| Material | Band gap (eV) |
|---|---|
| Mo3Os | 0 |
| Mo4Ru2Se8 | 1.3 |